Laboratory data

In the laboratory, Co (electrical conductivity) shows a resistivity of 5.88 μΩ cm.
In the laboratory, TiN shows a resistivity of 50 μΩ cm.
According to lab measurements, Cr2N (298 K) has a resistivity of 84.034 μΩ cm.
According to lab measurements, Zn (hexagonal, along c, 273 K) has a resistivity of 5.59 μΩ cm.
In the laboratory, CeS shows a resistivity of 90 μΩ cm.
In the laboratory, Ag (90 K) shows a resistivity of 0.39 μΩ cm.
According to lab measurements, Ta (100 K) has a resistivity of 3.64 μΩ cm.
According to lab measurements, Ta (273 K) has a resistivity of 12.1 μΩ cm.